Measurements on TeO2 yield an optical gap of 3.5 eV.
Measurements on H2 (solid, solid hydrogen, absorption edge, approximate) yield an optical gap of 11.1 eV.
By experiment, one obtains for Cu2ZnSnSe4 (film, reflection spectrum) an optical gap of 1.03 eV.
Measurements on SiO2 (amorphous, VUV transmission edge at 150 nm, VUV transmission edge) yield an optical gap of 8.2 eV.
Measurements on Ti0.925Zr0.075O2 (P42/mnm, ceramic, rutile, diffuse reflectance Tauc plot) yield an optical gap of 2.62 eV.
By experiment, one obtains for ZnS (film, on glass, 500 C process) an optical gap of 3.9 eV.
By experiment, one obtains for Si (bulk, absorption onset) an optical gap of 1.14 eV.
Measurements on SbSI (light polarised perpendicular to c, at absorption coefficient about 100 cm-1, optical absorption edge, in the basal plane) yield an optical gap of 1.96 eV.
Measurements on SiC (P63mc, 6H, excitonic gap, 0 K) yield an optical gap of 3.02 eV.
Measurements on Si (amorphous, film, hydrogenated a-Si:H, PECVD at 160 °C) yield an optical gap of 1.8 eV.
By experiment, one obtains for In2Se3 (film, γ, transmittance) an optical gap of 2.15 eV.
By experiment, one obtains for Si (amorphous, cubic-root plot extrapolation, optical absorption) an optical gap of 1.35 eV.
By experiment, one obtains for CdS (film, In-doped, spray-deposited at 490 °C, optical transmittance) an optical gap of 2.44 eV.
By experiment, one obtains for Sb5O7I (P21/c, 2MC, optical absorption edge, 298 K) an optical gap of 3.3 eV.
By experiment, one obtains for Ag2In2SiSe6 (150 K) an optical gap of 1.74 eV.
Measurements on EuS (absorption threshold, optical absorption, 298 K) yield an optical gap of 1.65 eV.
By experiment, one obtains for Pb3O4 (powder, absorption edge, coincides with photoconductance maximum, 291 K) an optical gap of 2.1 eV.
By experiment, one obtains for SiC (F-43m, 3C, indirect, 298 K) an optical gap of 2.2 eV.
By experiment, one obtains for CuIn0.76Ga0.24Se2 (film) an optical gap of 1.16 eV.
By experiment, one obtains for ZnO (film, epitaxial film, transmission and reflection) an optical gap of 3.29 eV.
By experiment, one obtains for CuInSe2 (film, direct) an optical gap of 1.02 eV.
By experiment, one obtains for CdS (film, direct, chemical bath [S]/[Cd] = 1, Tauc plot) an optical gap of 2.37 eV.
By experiment, one obtains for SnIn4S8 (powder, cubic, diffuse reflectance Tauc plot, 298 K) an optical gap of 2.08 eV.
Measurements on Sb2S3 (optical absorption edge) yield an optical gap of 1.72 eV.